Reported measurements

Sr4Yb2Fe2Nb8O30 (tungsten bronze, approximate) | measured | ferroelectric Curie temperature 10 °C
Bi0.33Pb0.47Ba0.2Fe0.33Ti0.47Zr0.2O3 (ceramic, perovskite) | measured | ferroelectric Curie temperature 270 °C
PbTiO3 (perovskite, cubic to tetragonal on cooling) | measured | ferroelectric Curie temperature 490 °C
BaTiO3 (perovskite, tetragonal-cubic transition, approximate) | measured | ferroelectric Curie temperature 130 °C